Reported measurements

CaV2O6(H2O)4 (P-1, at 589 nm, rossite, synthetic, least principal value) was studied experimentally, and its refractive index equals 1.71.